Reported measurements

- Fe2SiO4 (Fd-3m, spinel): bulk modulus (experimental) 207 GPa
- H2 (solid, 0 K): bulk modulus (experimental) 0.186 GPa
- Pb (cubic, 160 K): bulk modulus (experimental) 46.8 GPa
- BeO (P63mc, wurtzite, adiabatic, Hill average from single-crystal constants, 298 K): bulk modulus (experimental) 249.5 GPa